compound & method & Pockels coefficient [pm/V] \\
\hline
LiNbO3 (at 633 nm, trigonal 3m, r33, unclamped) & experiment & 30.9 \\
KH2AsO4 (paraelectric, point group -42m, r63, unclamped) & experiment & 10.9 \\
BaB2O4 (r22) & experiment & 2.5 \\
ZnTe (F-43m, zincblende, r41) & experiment & 3.9 \\
LiNbO3 (at 633 nm, trigonal (3m), r22, unclamped) & experiment & 6.7 \\
LiNbO3 (at 633 nm, r13, unclamped) & experiment & 9.6 \\
BaTiO3 (at 546 nm, effective rc, clamped) & experiment & 23 \\
NH4H2PO4 (r41, unclamped, 546-633 nm) & experiment & 24.5 \\
RbTiOPO4 (r23) & experiment & 12.5 \\
GaAs (at 10000 nm, r41) & experiment & 1.6 \\
BaTiO3 (at 633 nm, r13, clamped) & experiment & 8 \\
LiTaO3 (at 633 nm, r22, clamped (high frequency)) & experiment & 1 \\